Experimental results

(V0.955Fe0.045)3Ga (Pm-3n, Cr3Si type) | experimental | superconducting temperature 10.1 K
SN ((SN)x polymer crystal) | experimental | superconducting temperature 0.26 K
Na0.3CoO2(H2O)1.3 (bilayer hydrate, approximate value) | experimental | superconducting temperature 4.5 K
Ba24Ge100 (type-III clathrate, ambient pressure) | experimental | superconducting temperature 0.24 K
Sn (in 10 Oe field) | experimental | superconducting temperature 3.66 K
YBa2Cu3O6.5 (orthorhombic) | experimental | superconducting temperature 45 K
YBa2Cu3O7 (Y123) | experimental | superconducting temperature 91 K
TlSr2Y0.5Ca0.5Cu2O7 (polycrystal, Tl1212, tetragonal, as-sintered, optimally doped, nominal oxygen content) | experimental | superconducting temperature 79 K
DyNi2B2C (onset) | experimental | superconducting temperature 5.8 K
HfRe2 (P63/mmc, C-14) | experimental | superconducting temperature 5.6 K
Tl2Ba2CaCu2O8 (polycrystal, Tl-2212) | experimental | superconducting temperature 99 K
Rh5Y | experimental | superconducting temperature 0.56 K
Al5Nb24Ti35V5Zr31 (Im-3m, bcc) | experimental | superconducting temperature 5.45 K
RhPb1.9 | experimental | superconducting temperature 1.32 K
Bi1.08NbSe2.90 (ZFC-FC merging at 5 Oe, EDX composition) | experimental | superconducting temperature 3 K
ZrN (Fm-3m, B1) | experimental | superconducting temperature 8.9 K
Nb78.4Sn12.9Al2.2Ge6.5 (Pm-3n, Cr3Si type) | experimental | superconducting temperature 13.3 K
Tl2Ba2Ca2Cu3O10 (oxygen-deficient, O10-delta) | experimental | superconducting temperature 128 K
Ir1.15Nb0.85 (IrTa type (oP12)) | experimental | superconducting temperature 4.6 K
YBa2Cu3O7 (onset) | experimental | superconducting temperature 92 K
PdSbSe (Pa-3, C2) | experimental | superconducting temperature 1 K
Nb3Ge (film, as-deposited ion-beam sputtered film, substrate 600-760 C, maximum value) | experimental | superconducting temperature 8 K
Ti65Hf10Nb25 (polycrystal, annealed 1100 C, quenched, 99.9% cold deformed) | experimental | superconducting temperature 6.8 K
Ca0.1WO3 | experimental | superconducting temperature 3.4 K
Ba0.6K0.4BiO3 (Pm-3m, cubic perovskite) | experimental | superconducting temperature 28 K
Nb0.2777Ti0.636Mo0.088 (bcc, quenched from 1100 C) | experimental | superconducting temperature 6.8 K
Zr (hexagonal) | experimental | superconducting temperature 0.55 K
Y0.4Ba0.6CuO2.22 (zero resistance) | experimental | superconducting temperature 88 K
TbMo6Se8 (Chevrel (PbMo6S8 type)) | experimental | superconducting temperature 5.7 K
NbMg2 | experimental | superconducting temperature 5.6 K
TbO0.9F0.1FeAs (1111) | experimental | superconducting temperature 46 K
Bi2.11Sr1.89CuO6 (oxygen annealed) | experimental | superconducting temperature 6.8 K